Experimental results

Measurements on AlSb (near-intrinsic, 300 K) yield a thermal conductivity of 0.62 W/(cm K). By experiment, one obtains for I (polycrystal, recommended value, high purity, 300 K) a thermal conductivity of 0.00449 W/(cm K).